Experimental results

Q: What unit cell has been measured for W2Zr (cF24)?
A: a = 7.62 Å.

Q: What unit cell has been measured for TlYb3C (Pm-3m, cubic antiperovskite)?
A: a = 4.844 Å.

Task: give the experimental result for TiCu (P4/nmm, γ, B11).
Answer: unit cell a = 3.11 Å, c = 5.89 Å

Q: What unit cell has been measured for ZnMoTeO6 (orthorhombic)?
A: c = 8.909 Å.

Task: give the experimental result for Na2ZnCrF7 (orthorhombic weberite type, 298 K).
Answer: unit cell a = 7.315 Å, b = 10.336 Å, c = 7.299 Å

Q: What unit cell has been measured for K3Mn(CN)6 (MDO1 orthorhombic, Pnca setting, crystals show stacking disorder)?
A: a = 13.529 Å, b = 10.502 Å, c = 8.436 Å.

Q: What unit cell has been measured for (Mg0.53Ni0.47)2(Ge0.47Si0.53)O4 (Fd-3m, spinel, synthesised at high pressure)?
A: a = 8.162 Å.

Task: give the experimental result for CeO2.
Answer: unit cell a = 5.4 Å

Task: give the experimental result for CeAl4 (I4/mmm, D1_3 type, body-centred tetragonal).
Answer: unit cell a = 4.374 Å, c = 10.12 Å

Q: What unit cell has been measured for Ca2B5O9Cl(H2O) (hilgardite-4M)?
A: a = 11.438 Å, b = 11.318 Å, c = 6.318 Å.

Q: What unit cell has been measured for Bi12SiO20 (cubic)?
A: a = 10.1 Å.

Q: What unit cell has been measured for TmH2 (fcc)?
A: a = 5.09 Å.